Experiments find that TiO2 (P42/mnm, rutile, low temperature) has a unit cell of a = 4.587 Å, c = 2.954 Å. Experiment gives Sc0.909Er0.091VO4 (I41/amd, powder) a unit cell of a = 6.823 Å, c = 6.156 Å. Experiment gives SiH3I a unit cell of a = 4.564 Å, b = 8.388 Å, c = 10.509 Å. Experiments find that Li2BaEu4O8 (α-Li2Eu5O8 type, c-unique setting, gamma 119.57 deg) has a unit cell of a = 13.429 Å, b = 9.725 Å, c = 3.593 Å. Experiments find that Ca3N2 (cI80) has a unit cell of a = 11.4 Å. Experiment gives NaFeBP2O8(H2O)3 (hexagonal) a unit cell of c = 15.861 Å. Experiment gives La0.35Pr0.35Ca0.3MnO3 (film, tetragonally distorted perovskite, perovskite subcell (c/2), strained 300 nm film on SrTiO3) a unit cell of c = 3.848 Å. Experiment gives PuB7O11(OH)(H2O)2I a unit cell of a = 8.11 Å, b = 17.06 Å, c = 9.792 Å. Experiment gives SrFe12O19 a unit cell of a = 5.88 Å. Experiment gives LiFePO4 (olivine, Pmnb setting) a unit cell of a = 6.004 Å, b = 10.324 Å, c = 4.695 Å. Experiment gives CsMnFeF6 (cubic) a unit cell of a = 10.54 Å. Experiment gives Nd2FeC2 (ψ, hexagonal) a unit cell of a = 9.4 Å, c = 24.02 Å. Experiment gives BaNa0.5Re0.5O3 (perovskite, pseudocubic subcell, cube root of volume per formula unit) a unit cell of a = 4.148 Å. Experiment gives Nb0.912V0.088 (bcc β solid solution, 99% cold-worked) a unit cell of a = 3.289 Å. Experiments find that Ag2S (argentite) has a unit cell of a = 4.87 Å. Experiment gives ThSe2 (PbCl2 type, Pmnb setting) a unit cell of a = 4.435 Å. Experiments find that BiOBr (P4/nmm, E0_1 type) has a unit cell of a = 3.93 Å, c = 8.13 Å. Experiment gives HoB6O9(OH)3 (R3c) a unit cell of a = 8.383 Å, c = 20.628 Å. Experiment gives Na0.8Ti4O8 a unit cell of a = 12.146 Å, b = 3.862 Å, c = 6.451 Å. Experiments find that Ca4Si2O7F2 (cuspidine) has a unit cell of a = 7.53 Å, c = 10.83 Å. Experiments find that Rb2UO4 (I4/mmm, tetragonal) has a unit cell of a = 4.345 Å, c = 13.85 Å. Experiments find that Al6MgON6 (hexagonal) has a unit cell of a = 2.998 Å, c = 5.328 Å. Experiments find that Fe0.1V0.9 (bcc) has a unit cell of a = 3 Å. Experiment gives Bi6Zn2Ta4O21 (β, high-temperature phase (H-BZT)) a unit cell of a = 13.02 Å, b = 7.65 Å, c = 12.18 Å.